Laboratory data

- GaAs (acceptor, for Cd): defect level above the valence band (experimental) 35 meV
- GaAs (acceptor, for Zn): defect level above the valence band (experimental) 31 meV
- GaP (acceptor, for C): defect level above the valence band (experimental) 54 meV
- GaAs (zinc blende, acceptor, hole binding energy, for Zn): defect level above the valence band (experimental) 31 meV